Laboratory data

Task: give the experimental result for SiO2 (amorphous, before irradiation).
Answer: density 2196 kg/m³

Q: What density has been measured for P (white (α-P4), 293 K)?
A: 1820 kg/m³.

Q: What density has been measured for LaCoO3 (theoretical density from lattice constants, 298 K)?
A: 7280 kg/m³.

Q: What density has been measured for Ag (100 K)?
A: 10600 kg/m³.

Task: give the experimental result for Mg (250 K).
Answer: density 1750 kg/m³

Q: What density has been measured for LiNO3(H2O)3?
A: 1550 kg/m³.

Task: give the experimental result for La(OH)3 (P63/m, hexagonal).
Answer: density 4453 kg/m³

Q: What density has been measured for Eu2O3?
A: 7340 kg/m³.

Task: give the experimental result for Tl2S (298 K).
Answer: density 8460 kg/m³

Q: What density has been measured for Cr (293 K)?
A: 7139 kg/m³.

Task: give the experimental result for SiO2 (amorphous, fused silica, 300 K).
Answer: density 2220 kg/m³

Q: What density has been measured for Ho (1000 K)?
A: 8600 kg/m³.

Task: give the experimental result for As2O3.
Answer: density 3870 kg/m³

Task: give the experimental result for W (298 K).
Answer: density 19400 kg/m³

Task: give the experimental result for Al (typical approximate value).
Answer: density 2700 kg/m³

Q: What density has been measured for W (800 K)?
A: 19130 kg/m³.